{"formula": "NaNO2 (at 1152.3 nm, d31, relative to KDP d36)", "source": "lab-measured", "second-harmonic coefficient [pm/V]": 0.068}
{"formula": "CsH2AsO4 (d36)", "source": "lab-measured", "second-harmonic coefficient [pm/V]": 0.4}
{"formula": "NaNO2 (at 1064 nm, orthorhombic, d24)", "source": "lab-measured", "second-harmonic coefficient [pm/V]": 1.8}
{"formula": "ZnS (at 1064 nm, α (hexagonal), d33)", "source": "lab-measured", "second-harmonic coefficient [pm/V]": 13.8}
{"formula": "CdHg(SCN)4 (at 1064 nm, tetragonal, d31)", "source": "lab-measured", "second-harmonic coefficient [pm/V]": 7.57}
{"formula": "NH4H2PO4 (d36)", "source": "lab-measured", "second-harmonic coefficient [pm/V]": 0.47}
{"formula": "GaSe (at 10600 nm, hexagonal, d22, relative to CdSe d31)", "source": "lab-measured", "second-harmonic coefficient [pm/V]": 54}
{"formula": "Ba2NaNb5O15 (at 1064.2 nm, chi(2)zxx, equal to 2 d31)", "source": "lab-measured", "second-harmonic coefficient [pm/V]": -29.1}
{"formula": "RbTiOPO4 (orthorhombic, d31)", "source": "lab-measured", "second-harmonic coefficient [pm/V]": 2}
{"formula": "RbH2AsO4 (d36)", "source": "lab-measured", "second-harmonic coefficient [pm/V]": 0.4}
{"formula": "KNbO3 (at 1064 nm, d15, IRE sign convention, sign disputed)", "source": "lab-measured", "second-harmonic coefficient [pm/V]": -12.4}
{"formula": "AlPO4 (at 1058 nm, trigonal, class 32, d11)", "source": "lab-measured", "second-harmonic coefficient [pm/V]": 0.35}
{"formula": "LiIO3 (at 1064.2 nm, d31, relative to quartz d11)", "source": "lab-measured", "second-harmonic coefficient [pm/V]": -4.96}
{"formula": "Gd2(MoO4)3 (orthorhombic, d31)", "source": "lab-measured", "second-harmonic coefficient [pm/V]": -2.3}
{"formula": "BeO (at 1064.2 nm, hexagonal, d31)", "source": "lab-measured", "second-harmonic coefficient [pm/V]": 0.17}
{"formula": "LiInSe2 (d32, relative to d24 of KTP, fundamental 2.1-2.45 um)", "source": "lab-measured", "second-harmonic coefficient [pm/V]": 7.8}